compound, source, heat capacity [J/(mol K)]
"Zr (α, 298 K)", experimental, 25
"V (mean over 0-100 °C, 273 to 373 K)", experimental, 26
"Se (red, mean over 0 to 100 C, 273 to 373 K)", experimental, 26
"CaCO3 (R-3c, calcite, 298 K)", experimental, 85
"Ni (99.5% pure, 273 to 373 K)", experimental, 27
"Mg48Si34O85(OH)62 (antigorite, 298 K)", experimental, 4440
"P (yellow, 293 K)", experimental, 23
B2O3 (273 K), experimental, 58
"C60 (fullerene, 298 K)", experimental, 520
AlN (300 K), experimental, 30
SnO2 (289.4 K), experimental, 52
"Mo (Im-3m, bcc, 298 K)", experimental, 25